Measured properties

According to lab measurements, V (Im-3m, bcc, 298 K) has an elastic constant C11 of 228.7 GPa.